Measured properties

| composition | melting point [°C], experimental |
|---|---|
| Si2Te3 (incongruent) | 895 |
| ZnSnAs2 (distorted zincblende) | 775 |
| P | 44.25 |
| SF6 | -50.5 |